Laboratory data

SiC (α, hexagonal) by measurement -> elastic constant C13 56 GPa
Al2O3 (α (sapphire)) by measurement -> elastic constant C13 114 GPa
RbH2AsO4 (tetragonal) by measurement -> elastic constant C13 2.3 GPa